Reported measurements

Experiments find that YAl2 (298 K) has a formation enthalpy of -151 kJ/mol.
Experiment gives LiH (298 K) a formation enthalpy of -90.64 kJ/mol.